Measured properties

[experimental] Sr0.6Ba0.4Nb2O6 (amorphous, film, Tauc-Lorentz fit, film on MgO, spectroscopic ellipsometry): optical gap = 3.8 eV
[experimental] CsB3O5 (absorption edge): optical gap = 7.4 eV
[experimental] SnO2 (film, highly conductive film, optical absorption edge): optical gap = 3.8 eV
[experimental] ZnO (film, direct, c-axis-oriented sputtered film on fused quartz, optical transmission): optical gap = 3.3 eV
[experimental] Si (optical absorption edge, 300 K): optical gap = 1.1 eV
[experimental] Ca2Si5N8 (monoclinic): optical gap = 4.4 eV
[experimental] CdS (optical absorption edge, 223 K): optical gap = 2.5 eV
[experimental] Zn0.97Co0.03O (film, direct, nominal 3% Co doping, UV-Vis Tauc plot): optical gap = 3.1 eV
[experimental] Si (indirect transition, Tauc, 298 K): optical gap = 1.1 eV
[experimental] Ti0.995Ta0.005O1.987N0.013 (I41/amd, film, anatase, sputtered, grown at 400 C): optical gap = 3.2 eV
[experimental] Cu2O (bulk): optical gap = 2.2 eV